Fe3B7O13Br (powder, boracite, site B, for Fe, 13.2 K) by measurement -> quadrupole splitting 3.094 mm/s
Li0.86Fe0.05Ta0.95S2 (P-3m1, powder, 1T, doublet 1 of 2, for Fe, 298 K) by measurement -> quadrupole splitting 0.9 mm/s
FeWO4 (Fe2+ doublet, for Fe, 300 K) by measurement -> quadrupole splitting 1.5 mm/s
Fe7Si8O22(OH)2 (grunerite, Fe2+ at M(1),M(2),M(3), for Fe, 298 K) by measurement -> quadrupole splitting 2.79 mm/s
Fe0.93O (wüstite, rock-salt type, Fe2+ site B, fit with two Fe2+ doublets and Fe3+ singlet, for Fe, 297 K) by measurement -> quadrupole splitting 0.78 mm/s
BaFe11MnO19 (powder, hexaferrite, 12k site, component 1, magnetic sextet, for Fe, 300 K) by measurement -> quadrupole splitting 0.41 mm/s
FeCO3 (R-3c, siderite, for Fe, 300 K) by measurement -> quadrupole splitting 1.8 mm/s
KAu(SCN)4 (for Au, 4.2 K) by measurement -> quadrupole splitting 2.04 mm/s